Measured properties

Fe2O3 (maghemite (γ), inverse spinel with vacancies) by measurement -> magnetic order ferrimagnetic
Dy2O2S by measurement -> magnetic order antiferromagnetic
CuCl2(H2O)2 by measurement -> magnetic order antiferromagnetic
Eu2IrH5 by measurement -> magnetic order ferromagnetic
Ce2Ni2Sn by measurement -> magnetic order antiferromagnetic
ErNiAl (P-62m, polycrystal, ZrNiAl type) by measurement -> magnetic order antiferromagnetic
Co2ScGa by measurement -> magnetic order ferromagnetic
HoMnO3 (hexagonal) by measurement -> magnetic order antiferromagnetic